Laboratory data

Q: What resistivity has been measured for CoSi2 (film, thin film, differential resistivity)?
A: 14 μΩ cm.

Task: give the experimental result for Cu (123 K).
Answer: resistivity 0.567 μΩ cm

Q: What resistivity has been measured for CoCrFeNi?
A: 135.1 μΩ cm.

Task: give the experimental result for NbGe2 (P6222, CrSi2 type, 298 K).
Answer: resistivity 67 μΩ cm

Task: give the experimental result for Cu (conductivity, approximate rounded value, 298 K).
Answer: resistivity 1.7 μΩ cm

Task: give the experimental result for MoSi2 (C11b, 193 K).
Answer: resistivity 18.9 μΩ cm

Task: give the experimental result for Cu (ideally pure, 200 K).
Answer: resistivity 1.06 μΩ cm

Task: give the experimental result for La1.88Sr0.12CuO4 (ab-plane, normal state, in the basal plane, 100 K).
Answer: resistivity 350 μΩ cm

Q: What resistivity has been measured for Cu (conductivity, annealed, 293 K)?
A: 1.724 μΩ cm.

Q: What resistivity has been measured for Au0.028Pd0.972 (300 K)?
A: 12.46 μΩ cm.

Q: What resistivity has been measured for Al (fcc, printed as conductivity, 293 K)?
A: 2.65 μΩ cm.

Q: What resistivity has been measured for TiC (298 K)?
A: 58.8 μΩ cm.

Q: What resistivity has been measured for Pb2Ru2O6.5 (pyrochlore, 300 K)?
A: 500 μΩ cm.

Task: give the experimental result for Cu0.9378Pd0.0622 (400 K).
Answer: resistivity 7.74 μΩ cm

Task: give the experimental result for Pb0.689In0.311 (20 wt% In alloy, 300 K).
Answer: resistivity 35 μΩ cm

Task: give the experimental result for Dy (P63/mmc, hcp, 298 K).
Answer: resistivity 91 μΩ cm

Task: give the experimental result for V (polycrystal, 873.2 K).
Answer: resistivity 54 μΩ cm

Q: What resistivity has been measured for Fe5Co70Si15B10 (amorphous)?
A: 134 μΩ cm.

Q: What resistivity has been measured for Ni0.804Fe0.156Cr0.040 (Cr-Permalloy, converted from wt.%)?
A: 61 μΩ cm.

Task: give the experimental result for Co (residual resistivity subtracted, 295 K).
Answer: resistivity 5.8 μΩ cm

Q: What resistivity has been measured for Nb (99.2 wt% Nb, 0.3 wt% Ta, 1660 K)?
A: 65.6 μΩ cm.

Q: What resistivity has been measured for Au0.911Pd0.089 (polycrystal, 350 K)?
A: 5.79 μΩ cm.

Q: What resistivity has been measured for Cu (soft (annealed), approximate, 298 K)?
A: 1.72 μΩ cm.

Q: What resistivity has been measured for W (373 K)?
A: 7.3 μΩ cm.